formula	Vickers hardness (measured) [kgf/mm²]
Ag0.908Mn0.092 (4.9 wt% Mn)	39
Fe80P15C5 (amorphous)	760
WC (CVD coating material, average of literature values)	2400
SiC (ceramic, sintered, approximate typical value, density 3.1 g/cm3)	2200
Mg80Y10Cu10 (amorphous, rapidly quenched ribbon)	218
Al2O3 (film, detonation-gun-sprayed coating, slight porosity, 0.2 kgf load)	1020
NbN (fcc)	1396
ZnMn3O7(H2O)3 (chalcophanite, perpendicular to cleavage)	81
TiC (film, sputtered coating, before annealing)	5000
Rh (polycrystal, annealed)	130
Sm	39
MnS (alabandite)	251
Mg3Si4O10(OH)2 (talc)	30
Cu	51
Al2O3 (hexagonal, 50 g load)	3000
Ag (annealed 600-650 C, 99.9% pure, 298 K)	26
TiO2 (I41/amd, anatase, 50 g load, natural mineral)	601
B4C (HV0.2, 0.2 kgf load)	3500
Cr23C6 (298 K)	1000
NaCl (literature value)	24
CrN (face-centred cubic)	1093
Au0.899Pt0.101 (annealed above 1000 C and quenched)	42
Mg5Th (second-phase crystals in Mg alloy, 293 K)	256
SiO2 (amorphous, vitreous silica)	710